{"formula": "Re3I9", "source": "measured", "unit cell": "a = 9.23 Å, b = 11.31 Å, c = 8.8 Å"}
{"formula": "Li0.5Mg0.5 (Im-3m, A2)", "source": "measured", "unit cell": "a = 3.48 Å"}
{"formula": "Mg0.75Mn0.25Fe2O4 (Fd-3m, ceramic, spinel, quenched from 1400 C)", "source": "measured", "unit cell": "a = 8.42 Å"}
{"formula": "Si3N4 (P31c, trigonal)", "source": "measured", "unit cell": "a = 7.77 Å, c = 5.62 Å"}
{"formula": "La0.185Gd0.175Ca0.64MnO3 (polycrystal, orthorhombic)", "source": "measured", "unit cell": "a = 5.35 Å, b = 5.37 Å, c = 7.54 Å"}
{"formula": "Yb2Fe3O7 (P63/mmc, (2,1)-type)", "source": "measured", "unit cell": "a = 3.47 Å"}
{"formula": "(NH4)2SO4 (orthorhombic)", "source": "measured", "unit cell": "a = 5.95 Å, b = 10.56 Å, c = 7.72 Å"}
{"formula": "Na2CrO4 (orthorhombic)", "source": "measured", "unit cell": "a = 5.91 Å, b = 9.23 Å, c = 7.2 Å"}